compound & method & Schottky barrier for electrons [eV] \\
\hline
GaP (with Mg) & experiment & 1.09 \\
Si0.715Ge0.27C0.015 (film, 1e+18 carriers per cm³, n-type, RTA-formed contact, with Pt(Si0.715Ge0.27C0.015)) & experiment & 0.67 \\
Ge (n-type, ideality factor 1.65, with Pt, 183 K) & experiment & 0.44 \\
InP (n-type; average where reported values spread, with Cu, 300 K) & experiment & 0.42 \\
Si (assuming pure thermionic emission, with W, 300 K) & experiment & 0.67 \\
GaN (film, (11-20) face, 5e+17 carriers per cm³, n-type, as-deposited contact, ideality factor about 1.4, with Pd, 298 K) & experiment & 0.78 \\
GaAs ((-1-1-1) face, n-type, CE surface, with Au, 300 K) & experiment & 0.94 \\
Ge (n-type, with Au) & experiment & 0.54 \\
SiO2 (amorphous, film, photoelectric threshold, metal into oxide, with Au, 300 K) & experiment & 3.9 \\
GaN (n-type, contact annealed at 500 C, with Re) & experiment & 0.82 \\
GaAs (n-type FET gate junction, barrier taken as V_B/n in fit with ideality factor n, with Al, 300 K) & experiment & 0.796 \\
SiC (P63mc, (0001) face, 6H, n-type, with Au) & experiment & 1.43 \\
SiO2 (amorphous, film, metal-SiO2-Si(100) tunnel diodes, oxide 2-4 nm, mean value, with Ni) & experiment & 3.6 \\
Si ((111) face, n-type, epitaxial type A interface, with NiSi2) & experiment & 0.65 \\
SiC (1.7e+17 carriers per cm³, 4H, n-type channel, unannealed contact, with Ni) & experiment & 1.41 \\
GaAs (contact codeposited in UHV, with CoAs) & experiment & 0.85 \\